{"formula": "Co21Ge2B6 (Fm-3m, Cr23C6 type)", "source": "experimental", "saturation moment per atom [μB]": 0.406}
{"formula": "Fe3C (cementite, average per Fe atom at 18 C, 291 K)", "source": "experimental", "saturation moment per atom [μB]": 1.2}
{"formula": "MnFe2O4 (Fd-3m, spinel)", "source": "experimental", "saturation moment per atom [μB]": 0.714}
{"formula": "CuFe2O4 (amorphous, film, rf sputtered, in-plane field 5 kOe, possibly contains ordered clusters, 4.2 K)", "source": "experimental", "saturation moment per atom [μB]": 0.13}
{"formula": "Fe70Pd10B20 (amorphous, total moment divided by Fe atoms, 4.2 K)", "source": "experimental", "saturation moment per atom [μB]": 1.56}
{"formula": "Y2Ni17", "source": "experimental", "saturation moment per atom [μB]": 0.259}
{"formula": "NiFe2O4 (0 K)", "source": "experimental", "saturation moment per atom [μB]": 0.329}
{"formula": "HoAl1.55Ni0.45 (4.2 K)", "source": "experimental", "saturation moment per atom [μB]": 2.68}